Laboratory data

formula, source, ferroelectric Curie temperature [°C]
"PbMg0.2267Nb0.4533Ti0.32O3 (68PMN-32PT, poled along [001])", measured, 150
PbMg0.2333Nb0.4667Ti0.3O3, measured, 138
KTa0.61Nb0.39O3, measured, 22
"K0.45Na0.55NbO3 (ceramic, doped with 0.5 mol% K4CuNb8O23)", measured, 410
"BaTiO3 (ceramic, hydrothermal powder, grain size 2.1 um)", measured, 125
Pb0.8Sr0.2Nb2O6 (ceramic), measured, 450
"(Na0.5Bi0.5)0.94Ba0.06TiO3 (ceramic, sintered in oxygen)", measured, 258
Cd2Nb2O7, measured, -90
"PbBi2Ta2O9 (layer-structure oxide, ferroelectricity marked uncertain)", measured, 430
"K0.465Na0.465Li0.07NbO3 (ceramic, perovskite)", measured, 460
"KTa0.65Nb0.35O3 (approximate, flux grown)", measured, 10
"NaNbO3 (first-order antiferroelectric to ferroelectric transition, large thermal hysteresis)", measured, -100
LiTaO3 (thermal expansion sample; varies with stoichiometry), measured, 601
"Ba0.8Ca0.1Sr0.1Ti0.9Zr0.1O3 (ceramic, perovskite, permittivity maximum at 100 kHz, tetragonal-cubic)", measured, 82
"PbZr0.95Ti0.05O3 (film, 350 nm sol-gel film, ferroelectric-paraelectric transition)", measured, 222
"Pb0.99Mo0.01Zr0.52Ti0.47O3 (ceramic, sintered in air)", measured, 397
"Pb(Ni0.3333Nb0.6667)O3 (pseudocubic perovskite, relaxor)", measured, -150
"K0.44Na0.52Li0.04Nb0.86Ta0.10Sb0.04O3 (ceramic, <100> oriented ceramic)", measured, 253
Sr2Nb2O7 (layered perovskite), measured, 1340
Eu2GeS4 (approximate), measured, 62
BiSBr (SbSI type), measured, -170
Pb(Ni0.33Nb0.67)O3, measured, -120
Ba0.65Sr0.35TiO3 (on cooling), measured, 18
"BaTiO3 (P4mm, ceramic, tetragonal perovskite)", measured, 120
Sr0.75Ba0.25Nb2O6 (tetragonal tungsten bronze), measured, 56
K2Ba4Nb10O30 (tungsten bronze), measured, 392
Pb5Ge3O11 (grown by glass remelting), measured, 178
BiFeO3 (rhombohedrally distorted perovskite), measured, 850
"BaTiO3 (cubic to tetragonal, approximate)", measured, 120
"BaZr0.08Ti0.92O3 (cubic-tetragonal transition, at 1 kHz)", measured, 102
"Pb3ZnNb2O9 (perovskite, relaxor, diffuse transition)", measured, 150
"Na0.475K0.475Ca0.05Nb0.95Ti0.05O3 (ceramic, perovskite)", measured, 306